Experimental results

As measured, V2O3 (298 K) is found to have a formation enthalpy of -1238 kJ/mol.
Y2(SeO3)3 (recalculated from dissolution enthalpy in HCl, 298.15 K) was studied experimentally, and its formation enthalpy equals -2900 kJ/mol.
As measured, NaAs2 (298.15 K) is found to have a formation enthalpy of -106.7 kJ/mol.
SiO2 (P42/mnm, stishovite, 298 K) was studied experimentally, and its formation enthalpy equals -864 kJ/mol.
As measured, SrCl2(NH3) is found to have a formation enthalpy of -921.9 kJ/mol.
As measured, LaS (298 K) is found to have a formation enthalpy of -464.42 kJ/mol.
As measured, PtS (298 K) is found to have a formation enthalpy of -82.5 kJ/mol.
SnS2 (CdI2 type) was studied experimentally, and its formation enthalpy equals -148 kJ/mol.
Sr(NO3)2 (298.15 K) was studied experimentally, and its formation enthalpy equals -988.72 kJ/mol.
As measured, ZnSeO4 is found to have a formation enthalpy of -674 kJ/mol.
InCl (298 K) was studied experimentally, and its formation enthalpy equals -186.3 kJ/mol.
As measured, FeS (troilite) is found to have a formation enthalpy of -101 kJ/mol.
As measured, Li2B4O7 (tetragonal) is found to have a formation enthalpy of -3377 kJ/mol.
ICl3 (298 K) was studied experimentally, and its formation enthalpy equals -90 kJ/mol.
As measured, Hg2Cl2 (β, tetragonal, 298.15 K) is found to have a formation enthalpy of -265.6 kJ/mol.
PbO2 (P42/mnm, β (rutile type)) was studied experimentally, and its formation enthalpy equals -276.83 kJ/mol.
As measured, CdS (298 K) is found to have a formation enthalpy of -149.4 kJ/mol.
AsI3 (298 K) was studied experimentally, and its formation enthalpy equals -58.2 kJ/mol.
As measured, P4O10 (trigonal, 298 K) is found to have a formation enthalpy of -2984 kJ/mol.
As measured, NaNO3 (298 K) is found to have a formation enthalpy of -466.8 kJ/mol.
As measured, CuCl2 (298 K) is found to have a formation enthalpy of -209 kJ/mol.
CaSe (cubic) was studied experimentally, and its formation enthalpy equals -364 kJ/mol.
MnS (alabandite, 298 K) was studied experimentally, and its formation enthalpy equals -213.4 kJ/mol.
KH (Fm-3m, rock salt, 298 K) was studied experimentally, and its formation enthalpy equals -56 kJ/mol.